Laboratory data

composition, source, magnetic order
"Zn0.94Fe0.06O (from room-temperature hysteresis, very weak magnetisation, 298 K)", experimental, ferromagnetic
FeBr2 (metamagnetic), experimental, antiferromagnetic
NpAl2 (Laves), experimental, ferromagnetic
"Mn3GaC (polycrystal, cubic antiperovskite, below first-order FM-AFM transition at 178 K)", experimental, antiferromagnetic
"UCoNiSi2 (I4/mmm, ThCr2Si2 type)", experimental, antiferromagnetic
CoCs3Br5 (tetragonal), experimental, antiferromagnetic
"Pr0.5Sr0.5MnO3 (sample cooled in air, 4.2 K)", experimental, antiferromagnetic
Eu, experimental, antiferromagnetic
"KCuF3 (A-type, ferromagnetic ab planes alternating along c)", experimental, antiferromagnetic
"K2CuF4 (easy-plane, quasi-two-dimensional)", experimental, ferromagnetic
Ni52Mn25Ga23, experimental, ferromagnetic
"BiFeO3 (perovskite, 298 K)", experimental, antiferromagnetic
"TmTiO3 (Pnma, perovskite, Tm Fz antiparallel to Ti Fz)", experimental, ferrimagnetic
Mn3ZnN (perovskite), experimental, antiferromagnetic
"CrOCl (bulk, orthorhombic layered)", experimental, antiferromagnetic
"Sm3Fe5O12 (Ia-3d, garnet)", experimental, ferrimagnetic
RbMnCl3 (weak ferromagnetism suggested), experimental, antiferromagnetic
Tb2Rh3Si5, experimental, antiferromagnetic
"Ce3Pd20Si6 (Fm-3m, coexists with quadrupolar order)", experimental, antiferromagnetic
FeOOH (lepidocrocite), experimental, antiferromagnetic
Gd2NiB10 (Pbam), experimental, antiferromagnetic
"LaVO3 (perovskite, weak ferromagnetic component from spin canting)", experimental, antiferromagnetic
"Y(Mn0.2Co0.8)12 (I4/mmm, moments perpendicular to c)", experimental, ferromagnetic
"MgV2O4 (I41/amd, tetragonal spinel)", experimental, antiferromagnetic